formula & method & isomer shift [mm/s] \\
\hline
Fe1.7Ti0.3O3 (ilmenite-hematite solid solution, against sodium nitroprusside, sextet with 50.0 T, Fe3+, for Fe, 298 K) & experiment & 0.52 \\
SnO2 (against beta-Sn at room temperature, for Sn) & experiment & -2.5 \\
Li2Sn5 (relative to BaSnO3, 8i site, for Sn, 298 K) & experiment & 2.53 \\
Cu (dilute 57Co/57Fe impurity in host, against iron metal at room temperature, for Fe) & experiment & 0.226 \\
Fe4(Fe(CN)6)3 (Turnbull's blue, low-spin Fe(II) site, relative to Fe metal, for Fe, 1.6 K) & experiment & 0 \\
Te (against 125I/Cu, for Te, 86 K) & experiment & 0.5 \\
EuLu2Se4 (151Eu, Eu2+, against Eu2O3, for Eu, 298 K) & experiment & -13.6 \\
Cu5FeS4 (bornite, relative to stainless steel, for Fe, 300 K) & experiment & 0.47 \\
SnI4 (129I, relative to ZnTe, for I, 85 K) & experiment & 0.43 \\
Fe0.25TiS2 (against Fe metal, for Fe, 78 K) & experiment & 0.86 \\
Eu2(SO4)3(H2O)8 (powder, vs EuF3, for Eu, 298 K) & experiment & 0.221 \\
H4Fe(CN)6 (relative to metallic iron, for Fe, 80 K) & experiment & -0.084 \\
Au2Mn (relative to Au in Pt, for Au, 4.2 K) & experiment & 1.5 \\
NpSn3 (237Np, against NpAl2, for Np, 4.2 K) & experiment & 1.82 \\
FeS (troilite, relative to metallic iron, for Fe, 77 K) & experiment & 0.81 \\
FeSi (ε, relative to alpha-Fe at room temperature; component in mechanically alloyed powder, for Fe, 300 K) & experiment & 0.28 \\
Eu(ClO4)3 (vs EuF3, for Eu) & experiment & 0.23 \\
AlFe (Pm-3m, powder, B2, relative to alpha-Fe, mean value, before milling, for Fe) & experiment & 0.274 \\
NpS3 (237Np, against NpAl2, for Np, 4.2 K) & experiment & -2 \\
K2OsF6 (189Os 69.6 keV transition, relative to 189Ir metal source, for Os) & experiment & 0.096 \\
Fe0.0193WO3 (relative to Fe metal, for Fe, 300 K) & experiment & 1.16 \\
LiFePO4 (triphylite, Fe2+ at Fe site, natural sample with 47% area, relative to room-temperature alpha-Fe, for Fe) & experiment & 1.24 \\
SrFe12O19 (powder, M-type hexagonal ferrite, 2a site, relative to 57Fe in Rh, for Fe, 298 K) & experiment & 0.203 \\
KFe3(SO4)2(OH)6 (powder, jarosite, relative to alpha-Fe; K-rich natural mineral, Chino mine, for Fe, 290 K) & experiment & 0.38 \\